{"formula": "Mn (bcc, 273 to 373 K)", "source": "experimental", "linear thermal expansion coefficient [10⁻⁶/K]": 22}